Table 7. Forbidden gap of some solids
Material	E_g (eV)
gold dialuminide	0
SrAuSi₃	0
AuTl₂	0
UAu₂Al	0